composition & method & unit cell \\
\hline
(NH4)2AgI3(H2O) (Pbnm setting) & experiment & a = 21.2 Å, b = 10.84 Å, c = 4.629 Å \\
LaCu9Mg2 (P63/mmc, TbCu9Mg2 type) & experiment & c = 16.263 Å \\
SrTiO3 (cubic perovskite type) & experiment & a = 3.904 Å \\
KMnCl3(H2O)2 (triclinic, non-reduced triclinic cell) & experiment & c = 9.91 Å \\